- P3N5 (relative to white phosphorus): formation enthalpy (experimental) -75.7 kcal/mol
- TaSi2 (hexagonal): formation enthalpy (experimental) -26.2 kcal/mol
- MoO2: formation enthalpy (experimental) -140 kcal/mol
- SnBr2: formation enthalpy (experimental) -61 kcal/mol